Experimental results

formula & method & Curie temperature [K] \\
\hline
CoRh0.5Fe1.5O4 (Fd-3m, spinel) & experiment & 580 \\
Nd0.5Sr0.3Na0.2MnO3 (Pnma, polycrystal, orthorhombic perovskite) & experiment & 292 \\
BaFe12O19 & experiment & 725 \\
Cd0.6Mn2.4O4 & experiment & 15 \\
NpC (Fm-3m, ferromagnetic to antiferromagnetic transition) & experiment & 200 \\
RuSr2GdCu2O8 (ceramic, weakly ferromagnetic ordering of Ru sublattice) & experiment & 133 \\
MnAu4 (I4/m, Ni4Mo type) & experiment & 360 \\
YFe2 & experiment & 545 \\